Task: give the experimental result for Sr2IrO4 (charge gap).
Answer: band gap 0.62 eV

Task: give the experimental result for Ga0.05In0.95As (direct, n = 1e17 to 4e17 cm-3, optical absorption and luminescence, 77 K).
Answer: band gap 0.45 eV

Q: What band gap has been measured for MgO (approximate value)?
A: 7.8 eV.

Task: give the experimental result for CuInSe2 (I-42d, film, chalcopyrite, direct, wavelength modulated absorption, 300 K).
Answer: band gap 0.96 eV

Task: give the experimental result for CdSe (film, electrodeposited layer).
Answer: band gap 1.9 eV

Task: give the experimental result for Lu2O3 (cubic).
Answer: band gap 5.5 eV

Task: give the experimental result for TiO2 (brookite).
Answer: band gap 3.12 eV

Q: What band gap has been measured for AlAs (indirect, valence top to X conduction level)?
A: 2.2 eV.

Task: give the experimental result for GaN (film, hexagonal, native hcp grains, parabolic DOS fit, resolution 0.2 eV, EELS).
Answer: band gap 3.3 eV

Q: What band gap has been measured for AlSb (cubic, indirect, 300 K)?
A: 1.62 eV.

Q: What band gap has been measured for Ca2Sb2O7 (powder)?
A: 3.6 eV.

Task: give the experimental result for Ga0.51In0.49P (film, low temperature, band-gap emission peak, MBE epilayer on GaAs, cathodoluminescence).
Answer: band gap 1.97 eV

Q: What band gap has been measured for GaAs (direct, 77 K)?
A: 1.51 eV.

Q: What band gap has been measured for GaSb (extrapolated to 0 K, optical measurements, 0 K)?
A: 0.77 eV.

Q: What band gap has been measured for Na6Pb3(PS4)4 (α, trigonal, approximate)?
A: 2.7 eV.

Q: What band gap has been measured for SnSe2 (P-3m1, CdI2 type, indirect, forbidden transitions, phonon energy ignored, optical absorption edge, 77 K)?
A: 1.03 eV.

Q: What band gap has been measured for Gd2O3?
A: 5.5 eV.

Task: give the experimental result for Ba2SnSi2O7S (tetragonal).
Answer: band gap 4.05 eV

Task: give the experimental result for AgInTe2 (I-42d, chalcopyrite, 300 K).
Answer: band gap 0.97 eV

Task: give the experimental result for Hg0.715Cd0.285Te (from conduction band to acceptor emission plus acceptor energy, photoluminescence, 18.6 K).
Answer: band gap 0.22 eV

Q: What band gap has been measured for LuPO4 (approximate)?
A: 8.27 eV.

Q: What band gap has been measured for P (black phosphorus, direct, bulk)?
A: 0.33 eV.

Task: give the experimental result for FeSi2 (thermal gap extrapolated to 0 K, intrinsic range, resistivity vs temperature, 0 K).
Answer: band gap 0.88 eV

Q: What band gap has been measured for ZnO (direct, approximate, 298 K)?
A: 3.4 eV.

Q: What band gap has been measured for Cu2BaS2 (film, α, orthorhombic)?
A: 2.3 eV.

Q: What band gap has been measured for Si (Fd-3m, diamond, low doping, 300 K)?
A: 1.12 eV.

Task: give the experimental result for ZnSe (300 K).
Answer: band gap 2.8 eV

Task: give the experimental result for La0.2Sr0.8Al0.6Ta0.4O3.
Answer: band gap 4.6 eV

Q: What band gap has been measured for KI (Fm-3m, rocksalt, direct, Γ15(3/2)-Γ1 interband threshold, optical absorption, 80 K)?
A: 6.3 eV.

Task: give the experimental result for Fe2O3 (α).
Answer: band gap 2.1 eV

Q: What band gap has been measured for SiC (P63mc, 4H, indirect, exciton gap)?
A: 3.2 eV.

Q: What band gap has been measured for AgCl?
A: 3.28 eV.